Experimental results

PtMnSn | experimental | Curie-Weiss temperature 350 K
PrRh4P8Ge4 (Im-3, filled skutterudite, fitted over 100-200 K) | experimental | Curie-Weiss temperature -11.95 K
TmSb (Fm-3m, NaCl type) | experimental | Curie-Weiss temperature -5 K
GdFe6Ge6 | experimental | Curie-Weiss temperature 5 K